Values from experiment

formula & method & melting point [°C] \\
\hline
UO2 & experiment & 2868 \\
BeO & experiment & 2650 \\
Ho & experiment & 1470 \\
Si4H10 & experiment & -84 \\
In3As2S6 (incongruent) & experiment & 267 \\
Sn (β body-centered tetragonal) & experiment & 231.9 \\
UBi2 (incongruent, peritectic decomposition) & experiment & 1010 \\
NH4Cr(SO4)2(H2O)12 (Pa-3) & experiment & 94 \\